Measured properties

NiAsS (at 370 nm, gersdorffite, natural mineral, mean of measurements, in air) | lab-measured | reflectance 45 %
AuAgTe4 (P2/c, at 400 nm, sylvanite, R2, higher-reflectance polarisation, polished section) | lab-measured | reflectance 53 %
AuAgTe4 (P2/c, at 650 nm, sylvanite, in air, minimum reflectance Rp, least principal value) | lab-measured | reflectance 45 %
Pd2As (P2/m, at 640 nm, palladoarsenide, R1, polished section) | lab-measured | reflectance 56 %